By experiment, one obtains for ZnF2 (P42/mnm, rutile) a density of 4.96 g/cm³.
By experiment, one obtains for Th (240 K) a density of 11.719 g/cm³.
By experiment, one obtains for CaO (Fm-3m, rock salt, 298 K) a density of 3.34 g/cm³.
Measurements on AlN (whisker) yield a density of 3.3 g/cm³.
Measurements on CsPrGeS4 (orthorhombic, X-ray density) yield a density of 3.984 g/cm³.
By experiment, one obtains for CaTiSiO5 (P21/c, titanite) a density of 3.517 g/cm³.
Measurements on CoSeO4(H2O)6 (290 K) yield a density of 2.25 g/cm³.
Measurements on CoPtCl6(H2O)6 yield a density of 2.699 g/cm³.
By experiment, one obtains for CsBr (cubic, 300 K) a density of 4.472 g/cm³.
By experiment, one obtains for Gd2Co17 (R-3m, Th2Zn17 type) a density of 8.87 g/cm³.
By experiment, one obtains for Pd (293 K) a density of 12.132 g/cm³.
Measurements on SiO2 (tridymite S, theoretical (X-ray) density) yield a density of 2.32 g/cm³.
Measurements on (NH4)2Cr2O7 (298 K) yield a density of 2.16 g/cm³.
Measurements on Fe2O3 (R-3c, hematite, specific gravity of natural mineral) yield a density of 5.26 g/cm³.
By experiment, one obtains for CaCl2 (298 K) a density of 2.22 g/cm³.
Measurements on CuSe (klockmannite (α)) yield a density of 5.99 g/cm³.
Measurements on ThSi2 (hexagonal) yield a density of 7.828 g/cm³.
Measurements on LiNH2 yield a density of 1.21 g/cm³.
Measurements on NbF5 (C2/m, monoclinic, calculated from X-ray cell) yield a density of 3.54 g/cm³.
By experiment, one obtains for Cd (specific gravity relative to water) a density of 8.63 g/cm³.
By experiment, one obtains for Mn2Ru(CN)6(H2O)8 (monoclinic, directly measured density) a density of 1.9 g/cm³.
Measurements on Al2O(SiO4) (Pnnm, andalusite) yield a density of 3.2 g/cm³.
Measurements on NaI yield a density of 3.667 g/cm³.
Measurements on InSmTe3 (hexagonal) yield a density of 7.15 g/cm³.